Laboratory data

| compound | melting point [°C], measured |
|---|---|
| Ge2Sb2Te5 (heating rate 10 °C/min) | 610 |
| HfO2 | 2897 |
| SrB6O10 (incongruent) | 890 |
| Na3Cu(CN)4 (incongruent) | 400 |
| WC | 2785 |
| Sn (approximate) | 231 |
| TiC | 3197 |
| CrSi (cubic, incongruent (peritectic)) | 1457 |
| LiSc(SO4)2 (congruent) | 1050 |
| CdSnP2 (incongruent (peritectic)) | 565 |
| Mg2TiO4 (congruent) | 1732 |
| Be3Al2(SiO3)6 (emerald (beryl)) | 1410 |
| KCl | 773 |
| Mg2Ni (incongruent) | 760 |
| W2C (hexagonal, listed as melting or decomposition) | 2860 |
| Mg2SiO4 | 1898 |